Experimental results

- C (Fd-3m, diamond, donor, substitutional, optical ionization energy, approximate, for N): defect level below the conduction band (lab-measured) 2.2 eV
- Si (acceptor, for divacancy): defect level below the conduction band (lab-measured) 0.23 eV
- Si (acceptor, VO 0/- charge states, irradiated silicon, for oxygen-vacancy centre (VO, A centre)): defect level below the conduction band (lab-measured) 0.17 eV
- Si (electron trap in n-type, DLTS activation energy, substitutional, for Pt): defect level below the conduction band (lab-measured) 0.22 eV
- GaN (donor, extended-defect behaviour, linked to dislocations, for N vacancy): defect level below the conduction band (lab-measured) 0.19 eV
- C (diamond, deep donor, for aggregated nitrogen): defect level below the conduction band (lab-measured) 4 eV
- GaAs (F-43m, zincblende, for As vacancy-Zn acceptor complex): defect level below the conduction band (lab-measured) 0.143 eV
- Ge (donor, substitutional, for Sb): defect level below the conduction band (lab-measured) 0.0097 eV
- SiC (P63mc, 4H, donor, hexagonal site, for N): defect level below the conduction band (lab-measured) 0.054 eV
- Si (donor (0/+), tentative assignment, for interstitial Ti-H complex): defect level below the conduction band (lab-measured) 0.34 eV
- BN (hexagonal, donor, N site, approximate activation energy, MOCVD-grown thick wafers, for O): defect level below the conduction band (lab-measured) 0.6 eV
- Ge (second level, for Co): defect level below the conduction band (lab-measured) 0.3 eV
- Si (=/- transition, emission activation energy, for vacancy): defect level below the conduction band (lab-measured) 0.09 eV
- Si (electron trap, substitutional, for Fe): defect level below the conduction band (lab-measured) 0.38 eV
- C (Fd-3m, diamond, deep donor, isolated substitutional (P1 center), for N): defect level below the conduction band (lab-measured) 1.7 eV
- Si (electron trap, quenched, for Pt): defect level below the conduction band (lab-measured) 0.22 eV
- SiC (4H, acceptor, doubly negative vacancy, one of two inequivalent sites (h or k), n-type, activation energy for electron emission, for C vacancy): defect level below the conduction band (lab-measured) 0.58 eV
- Si (charge transition not determined, DLTS activation energy, for TiH3 complex): defect level below the conduction band (lab-measured) 0.55 eV
- Si (single-negative charge state, electron irradiated, for divacancy): defect level below the conduction band (lab-measured) 0.41 eV
- Si (double minus charge state, electron-irradiated n-type collector, for divacancy): defect level below the conduction band (lab-measured) 0.24 eV
- Si (acceptor, (-/0), interstitial boron, negative-U centre, electron-irradiated, for B): defect level below the conduction band (lab-measured) 0.37 eV
- AlSb (donor, for Se): defect level below the conduction band (lab-measured) 0.147 eV
- GaP (isoelectronic electron trap, for Zn-O complex): defect level below the conduction band (lab-measured) 0.31 eV
- Si (single acceptor, for vacancy-P pair): defect level below the conduction band (lab-measured) 0.43 eV
- Si (donor, interstitial, implanted, annealed 670 C, for Na): defect level below the conduction band (lab-measured) 0.032 eV
- NaF (thermal ionization energy of F' centre, from thermal lifetime, for F' centre (anion vacancy with two electrons)): defect level below the conduction band (lab-measured) 1.5 eV
- C (diamond, -/0 charge transition, for C vacancy): defect level below the conduction band (lab-measured) 2.5 eV
- Lu2SiO5 (3+ ground state, optical photoionization threshold, approximate, for Pr): defect level below the conduction band (lab-measured) 5.3 eV
- CdS (donor, Cd site, for Ga): defect level below the conduction band (lab-measured) 0.03 eV
- Al0.35Ga0.65As (deep donor (DX centre), thermal depth per electron, Arrhenius slope taken as E/kB, for Si): defect level below the conduction band (lab-measured) 0.1 eV
- Ge (second acceptor level, Au2-, substitutional, for Au): defect level below the conduction band (lab-measured) 0.2 eV
- Si (acceptor, substitutional, average of measurements, for Pt): defect level below the conduction band (lab-measured) 0.23 eV